Experimental results

[measured] La: melting point = 918 °C
[measured] Ga: melting point = 31 °C
[measured] Na3Bi (P63/mmc, Na3As type): melting point = 840 °C
[measured] Au2SeTe (primitive orthorhombic): melting point = 471 °C